Reported measurements

compound	formation enthalpy (measured) [kcal/mol]
(NaPO3)3 (298 K)	-878.6
NiO (298 K)	-59.3